According to lab measurements, CaSO4 (anhydrite) has a density of 3 g/cm³.
According to lab measurements, SnO2 (cassiterite) has a density of 7 g/cm³.
According to lab measurements, Pb9Sb8S21 (semseyite, natural mineral, specific gravity) has a density of 6 g/cm³.
According to lab measurements, Cu7.07Ni4Sn12S32 (cubic) has a density of 4.8 g/cm³.